Laboratory data

Experiment gives RbFeF4 (α, extrapolated to 0 K, for Fe) a hyperfine field of 537 kOe.
Experiment gives FeF3 (for Fe) a hyperfine field of 620 kOe.
Experiments find that NiFe0.5Cr1.5O4 (powder, spinel, tetrahedral A site, approximate, for Ni, 4.2 K) has a hyperfine field of 630 kOe.
Experiment gives FeTiO3 (R-3, ilmenite, Fe2+, for Fe, 4.2 K) a hyperfine field of 56 kOe.
Experiment gives CaTi0.33Fe0.67O2.67 (tetrahedral site, for Fe, 4.2 K) a hyperfine field of 436 kOe.
Experiment gives Fe81P6B13 (amorphous, average over field distribution, for Fe, 300 K) a hyperfine field of 263 kOe.
Experiments find that Lu2Fe14B (4g site, for Lu, 4.2 K) has a hyperfine field of 646 kOe.
Experiments find that FeOOH (Pnma, goethite, for Fe, 77 K) has a hyperfine field of 504 kOe.
Experiment gives FeCr2S4 (normal spinel, tetrahedral A site, for Fe, 61 K) a hyperfine field of 203 kOe.
Experiment gives Sm2Fe17N2.6 (weighted average over Fe sites, for Fe, 85 K) a hyperfine field of 353 kOe.
Experiments find that CoFe2Se4 (lower-field site of two Fe sites, magnetically ordered, for Fe) has a hyperfine field of 75 kOe.
Experiment gives HgCr2S4 (Fd-3m, polycrystal, spinel, isotropic part, for Cr, 4.2 K) a hyperfine field of 190 kOe.
Experiments find that Sr2FeMoO6 (polycrystal, tetragonal double perovskite, Fe on ordered site, annealed 1300 C, for Fe, 10 K) has a hyperfine field of 477 kOe.
Experiment gives Fe3(PO4)2(OH)2(H2O)6 (ferrostrunzite, Fe2+, component S6, for Fe, 22 K) a hyperfine field of 92 kOe.
Experiment gives FePd3 (ordered face-centred cubic superlattice, ordered sample, for Fe, 4.2 K) a hyperfine field of 334 kOe.
Experiment gives LaOFeAs (internal field at La site, SDW phase, for La) a hyperfine field of 2.5 kOe.
Experiments find that Fe2O3 (film, β, b site, for Fe, 90 K) has a hyperfine field of 373 kOe.
Experiment gives EuSn3 (for Eu, 4.2 K) a hyperfine field of 280 kOe.
Experiments find that FeNi3 (ordered, doped with 1.9 at.% Sn; Fe site with no Sn nearest neighbours, for Fe, 77 K) has a hyperfine field of 281.9 kOe.
Experiments find that Sr2FeMoO6 (polycrystal, tetragonal double perovskite, Fe neighbouring mis-site defect, annealed 1300 C, for Fe, 10 K) has a hyperfine field of 500 kOe.
Experiments find that NiFe0.15Cr1.85O4 (polycrystal, spinel, octahedral B site, average field, for Ni) has a hyperfine field of 20 kOe.
Experiments find that MnB (for B, 0 K) has a hyperfine field of 25 kOe.
Experiments find that Cu0.05Ni0.95 (at 57Fe probe nuclei, for Fe, 0 K) has a hyperfine field of 276 kOe.
Experiment gives Lu3Fe5O12 (garnet, tetrahedral site, for Fe, 303 K) a hyperfine field of 384 kOe.
Experiment gives GdNi3 (cubic site, for Gd, 4.2 K) a hyperfine field of 80 kOe.
Experiment gives Fe2.5Mn0.5Si (B site, first of two resolved fields, for Fe, 77 K) a hyperfine field of 295 kOe.
Experiment gives Fe (for Fe, 298 K) a hyperfine field of 334 kOe.
Experiment gives NiFe2O4 (octahedral site, for Fe, 300 K) a hyperfine field of 525 kOe.
Experiments find that Fe3O4 (tetrahedral Fe3+ site, for Fe, 77 K) has a hyperfine field of 514 kOe.
Experiment gives Fe3Si (Fe(II) site, for Fe, 298 K) a hyperfine field of 195 kOe.
Experiment gives Fe0.948Ni0.052 (kamacite, phase in Sikhote-Alin meteorite, for Fe, 295 K) a hyperfine field of 331.1 kOe.
Experiments find that Fe0.65Mn0.35 (polycrystal, γ, dilute 119Sn impurity, average field, approximate, for Sn, 0 K) has a hyperfine field of 175 kOe.